Experimental results

[experimental] Zr70Pd30 (amorphous, metallic glass, calorimetric): Debye temperature = 180 K
[experimental] Hg (rhombohedral, calorimetric): Debye temperature = 110 K
[experimental] TaC0.47 (C6, computed per mole of metal atoms only, calorimetric): Debye temperature = 378 K
[experimental] LaB6 (from resistivity below 300 K, all phonon modes considered, resistivity): Debye temperature = 468 K
[experimental] Al (fitted where Cv is about half the Dulong-Petit value, calorimetric): Debye temperature = 394 K
[experimental] Bi (from specific heat at very low temperatures, calorimetric): Debye temperature = 118 K
[experimental] Ga (Debye fit where cv is half the Dulong-Petit value, calorimetric): Debye temperature = 240 K
[experimental] Mg0.9971Al0.0029 (Gruneisen theta from resistivity, resistivity): Debye temperature = 328 K
[experimental] Fe (from recoilless fraction, mean-square displacement, 78 to 293 K): Debye temperature = 358 K
[experimental] Ba8Zn7.33Ge38.67 (clathrate, resistivity): Debye temperature = 220 K
[experimental] SrCl2 (Fm-3m, fluorite, from low-temperature specific heat, calorimetric): Debye temperature = 224 K
[experimental] Ni (elastic): Debye temperature = 436 K
[experimental] La (α, calorimetric): Debye temperature = 150 K
[experimental] C (graphite, chosen to fit specific heat at 100-300 K, calorimetric, 100 to 300 K): Debye temperature = 1500 K
[experimental] Mo0.5Re0.5 (bcc): Debye temperature = 320 K
[experimental] Sm0.75Y0.25S (Fm-3m, NaCl structure, elastic): Debye temperature = 307 K
[experimental] Sr8Ga16Ge30 (clathrate, diffraction): Debye temperature = 271 K
[experimental] Ba8Cu5Si41 (Pm-3n, clathrate type-I, diffraction): Debye temperature = 420 K
[experimental] MgO (cubic): Debye temperature = 950 K
[experimental] Ba8Ga16Ge30 (clathrate, approximate, from displacement parameters of host framework atoms, n- and p-type nearly identical, diffraction): Debye temperature = 270 K
[experimental] SrO (Fm-3m, rock salt, Hill average of single-crystal elastic constants, elastic, 298 K): Debye temperature = 438 K
[experimental] TlBr (Pm-3m, CsCl type, Hill average of single-crystal constants, elastic, 298 K): Debye temperature = 116 K
[experimental] Ti0.5Nb0.5 (calorimetric): Debye temperature = 236 K
[experimental] Ca (Fm-3m, fcc): Debye temperature = 220 K